HIO3 (293 K) | experimental | elastic constant C11 30.3 GPa
RbI | experimental | elastic constant C11 32.1 GPa